Researchers measured TiO (298 K) and found that its formation enthalpy is -518.7 kJ/mol.

Researchers measured C (diamond, 298 K) and found that its formation enthalpy is 1.9 kJ/mol.

Researchers measured RbH (Fm-3m, NaCl type, 298 K) and found that its formation enthalpy is -47.4 kJ/mol.

Researchers measured TiC (Fm-3m, NaCl type) and found that its formation enthalpy is -183.8 kJ/mol.

Researchers measured WO2.90 (298 K) and found that its formation enthalpy is -807.5 kJ/mol.

Researchers measured Rb2CO3 (monoclinic, 298 K) and found that its formation enthalpy is -1134 kJ/mol.

When TiOSO4 (298 K) is measured, the formation enthalpy is -1637 kJ/mol.

When CoSi2 (Fm-3m, CaF2 structure (C1), 298 K) is measured, the formation enthalpy is -103 kJ/mol.